- SnS2 (film, 3d3/2, few-layer CVD flakes on SiO2/Si, for Sn): core-level binding energy (experimental) 495.8 eV
- ZnO (3p3/2, for Zn): core-level binding energy (experimental) 89 eV
- SnO2 (Sn 4d, for Sn): core-level binding energy (experimental) 25 eV
- Os (M5, for Os): core-level binding energy (experimental) 1960 eV